Experiments find that CdSe (hexagonal, class 6mm) has an elastic constant C11 of 74 GPa. Experiments find that SiO2 (α-quartz) has an elastic constant C11 of 87.5 GPa.